Laboratory data

LiTaO3 (effective rc, unclamped) | measured | Pockels coefficient 22 pm/V
LiTaO3 (effective rc = r33-(n1/n3)^3 r13, unclamped) | measured | Pockels coefficient 22 pm/V
Sr0.6Ba0.4Nb2O6 (tungsten bronze, r33, along c) | measured | Pockels coefficient 240 pm/V
KNbO3 (at 633 nm, r33, low frequency, unclamped) | measured | Pockels coefficient 64 pm/V
GaAs (r41, approximate, at 3-10 um wavelength) | measured | Pockels coefficient 1.6 pm/V
LiTaO3 (at 633 nm, r33, unclamped) | measured | Pockels coefficient 30.5 pm/V
GaAs (unclamped, 298 K) | measured | Pockels coefficient 1.2 pm/V
Rb2Mn2(SO4)3 (langbeinite, r41, unclamped, 453 to 642 nm) | measured | Pockels coefficient 1.9 pm/V
K0.95Li0.05Ta0.31Nb0.69O3 (at 633 nm, tetragonal, effective r_c = r33 - (no/ne)^3 r13, low frequency, 298 K) | measured | Pockels coefficient 167.8 pm/V
CdS (at 10600 nm, hexagonal (6mm), effective rc, unclamped) | measured | Pockels coefficient 5.5 pm/V
KH2PO4 (at 633 nm, r63, low frequency 10 kHz, 293 K) | measured | Pockels coefficient 10.3 pm/V
LiTaO3 (at 633 nm, r13, low frequency, unclamped) | measured | Pockels coefficient 8.4 pm/V
Ag3AsS3 (R3c, at 632.8 nm, proustite, r22, unclamped) | measured | Pockels coefficient 3.21 pm/V
Ba2NaNb5O15 (orthorhombic, r33, magnitude only, sign not determined) | measured | Pockels coefficient 48 pm/V
LiNbO3 (at 633 nm, r33, unclamped) | measured | Pockels coefficient 31 pm/V
KH2PO4 (r41, unclamped, 298 K) | measured | Pockels coefficient 8.6 pm/V
Bi12SiO20 (I23, at 633 nm, r41) | measured | Pockels coefficient 5 pm/V
LiTaO3 (at 633 nm, r33, high frequency (clamped)) | measured | Pockels coefficient 35.8 pm/V
Pb0.92La0.08(Zr0.4Ti0.6)0.98O3 (ceramic, effective r_c) | measured | Pockels coefficient 102 pm/V
LiTaO3 (at 633 nm, r13, high frequency (radio frequency or higher)) | measured | Pockels coefficient 7.5 pm/V
K0.47Na0.47Li0.06Nb0.94Bi0.06O3 (ceramic, perovskite, effective linear coefficient r_c, poled ceramic) | measured | Pockels coefficient 126 pm/V
Ca2Nb2O7 (at 632.8 nm, monoclinic, r12, clamped) | measured | Pockels coefficient 6.7 pm/V
GaAs (at 10600 nm, cubic -43m, r41, unclamped (low frequency)) | measured | Pockels coefficient 1.6 pm/V
Pb0.92La0.08(Zr0.4Ti0.6)0.98O3 (ceramic, at 546 nm, effective linear coefficient r_c) | measured | Pockels coefficient 102 pm/V
LiTaO3 (r13) | measured | Pockels coefficient 7 pm/V
LiNbO3 (at 633 nm, trigonal, r13, unclamped) | measured | Pockels coefficient 9.6 pm/V
CsTiOAsO4 (at 632.8 nm, r33, unclamped, 298 K) | measured | Pockels coefficient 38 pm/V
LiNbO3 (at 633 nm, r33, unclamped) | measured | Pockels coefficient 32.6 pm/V
LiTaO3 (at 633 nm, r33) | measured | Pockels coefficient 30.5 pm/V
LiNbO3 (at 633 nm, r22, clamped, at 100 MHz, single domain) | measured | Pockels coefficient 3.5 pm/V
GaAs (F-43m, at 1064 nm, zincblende, r41, unclamped, high-resistivity Cr-doped) | measured | Pockels coefficient -1.17 pm/V
SiO2 (point group 32, r41, unclamped) | measured | Pockels coefficient 0.2 pm/V